Values from experiment

## NaCl (cation vacancy, from extrinsic diffusion, for Na)
Experimental results
vacancy migration energy: 0.77 eV

## Al
Experimental results
vacancy migration energy: 0.62 eV

## KBr (free vacancy, sulfide-doped crystal, for Br)
Experimental results
vacancy migration energy: 1 eV